Experiments find that (NH4)3H(SO4)2 (letovicite, triclinic, measured specific gravity) has a density of 1.8 g/cm³.
Experiments find that Pt0.9Ir0.1 (nominal 10% Ir by weight) has a density of 22 g/cm³.
Experiment gives PtAs2 (Pa-3, sperrylite, natural mineral, directly measured) a density of 11 g/cm³.
Experiment gives ScBO3 (R-3c, calcite type) a density of 3.5 g/cm³.
Experiment gives ErMn2 (P63/mmc, powder, MgZn2 type, X-ray density) a density of 8.8 g/cm³.
Experiment gives FeCO3 (siderite) a density of 3.9 g/cm³.
Experiments find that FeSi2 (tetragonal) has a density of 4.8 g/cm³.
Experiments find that Ar (solid, 34 K) has a density of 1.8 g/cm³.
Experiments find that Cu3ErSe3 (trigonal, Cu2Gd2/3Se2 type) has a density of 7.2 g/cm³.
Experiment gives BaSO4 (powder, white pigment, printed as relative density) a density of 4.5 g/cm³.
Experiment gives Ca (298 K) a density of 1.6 g/cm³.
Experiment gives Tb (P63/mmc, α, hcp Mg type, calculated from lattice constants) a density of 8.3 g/cm³.